| compound | unit cell, measured |
|---|---|
| SiC (10H, 300 K) | a = 3.079 Å, c = 25.183 Å |
| Yb3Sn2S7 (orthorhombic) | a = 11.5 Å, b = 12.58 Å, c = 3.95 Å |
| BaSO4 (barytes) | a = 8.878 Å, b = 5.45 Å |
| InAsO4(H2O)2 (orthorhombic, axis setting with b < c < a) | a = 10.471 Å |
| CaAl2Si2O8 (hexagonal) | a = 5.1 Å |
| AlOOH (boehmite) | a = 3.7 Å, b = 12.227 Å, c = 2.868 Å |
| Fe0.94O (Fm-3m, wüstite, composition inferred from cell parameter) | a = 4.307 Å |
| Pb9Sb10S23ClO0.5 (pillaite) | b = 4.126 Å |
| NiFe0.25Al1.75O4 (Fd-3m, spinel) | a = 8.081 Å |
| Cu2HgI4 (F-43m, γ, cubic B3, high-temperature phase, above 90 C) | a = 6.115 Å |
| Ag4.8Hg1.6GeSe6 (γ, orthorhombic) | a = 7.672 Å, b = 7.673 Å, c = 10.85 Å |
| ThBe13 (fcc) | a = 10.363 Å |
| Al65Cu20Fe10Mn5 (one-dimensional quasicrystal, periodic direction, variant 2) | a = 41.4 Å, c = 12 Å |
| Ti (α hexagonal) | a = 2.95 Å |
| BaThO3 (perovskite, distorted perovskite, multiple cell) | a = 8.96 Å, b = 8.96 Å, c = 8.96 Å |
| Cr0.80Os0.20 (bcc) | a = 2.925 Å |
| WO3 (monoclinic) | a = 7.301 Å |
| TiCd (P4/nmm, TiCu type (B11)) | a = 2.904 Å |
| FeSbS (gudmundite) | a = 10.04 Å, b = 5.93 Å, c = 6.68 Å |
| Hg2Co2SF6 (cubic) | a = 10.806 Å |
| W10Co3C4 (P63/mmc, kappa-carbide) | a = 7.848 Å, c = 7.848 Å |
| CdP2 (tetragonal) | a = 5.29 Å, c = 19.74 Å |
| P (black phosphorus, orthorhombic face-centred cell) | a = 3.31 Å, b = 4.38 Å, c = 10.5 Å |
| K3Na2InO4 (P21/n setting) | a = 10.126 Å, b = 9.699 Å, c = 7.254 Å |
| Mn2SiO4 (tephroite) | a = 4.878 Å, b = 10.56 Å, c = 6.226 Å |
| ErFe1.85V0.15H3.9 (Fd-3m, powder, MgCu2 type) | a = 7.877 Å |
| Ca2SiO4 (olivine, Pbnm setting) | a = 5.078 Å, b = 11.225 Å, c = 6.76 Å |
| Ca9.7Sb0.3(PO4)6F2 (P63/m, apatite) | a = 9.371 Å, c = 6.887 Å |
| Zr2Rh (I4/mcm, CuAl2-type) | a = 6.493 Å, c = 5.604 Å |
| EuMo6S8 (R-3, rhombohedral, hexagonal axes) | a = 9.17 Å |
| Sr4Fe4O11 (orthorhombic, oxygen-vacancy-ordered perovskite) | a = 10.974 Å, b = 7.702 Å, c = 5.473 Å |
| CaSnO3 (orthorhombic perovskite, monoclinic pseudocell) | a = 3.952 Å, b = 3.941 Å, c = 3.952 Å |